## KCl (film, threshold electron energy for onset of energy loss, coincides with optical absorption edge, electron reflection drop)
Lab-measured results
optical gap: 7.1 eV

## Cr2O3 (film, direct, sputtered at 250 C, annealed at 500 C, UV-vis Tauc plot)
Lab-measured results
optical gap: 3.1 eV

## Hg0.835Cd0.165Te (degenerate n-type, Burstein-Moss shifted, effective donors 4e16 cm-3, infrared transmission, 150 K)
Lab-measured results
optical gap: 0.1 eV

## SnS (film, orthorhombic, close-spaced sublimation, source temperature 550 C)
Lab-measured results
optical gap: 1.2 eV

## Ge2Sb2Te5 (amorphous, film, approximate, Tauc gap, optical absorption)
Lab-measured results
optical gap: 0.7 eV

## VOMoO4 (direct allowed plot, lower of two edges, photoacoustic spectroscopy)
Lab-measured results
optical gap: 0.9 eV

## ZnO (film, undoped, SILAR-grown)
Lab-measured results
optical gap: 3.1 eV

## TeO2 (film, as-deposited, thermally evaporated, 50 nm thick, direct allowed transition, optical absorption)
Lab-measured results
optical gap: 3.8 eV

## MoSe2 (monolayer, direct)
Lab-measured results
optical gap: 1.6 eV

## NaCl (mostly optical gaps, may exceed electronic gap)
Lab-measured results
optical gap: 7.3 eV

## SiO2 (amorphous, VUV transmission edge)
Lab-measured results
optical gap: 8.2 eV

## In2S3 (film, Sn-doped, Sn:In 0.5%, direct, 300 nm thick, Tauc plot)
Lab-measured results
optical gap: 2.8 eV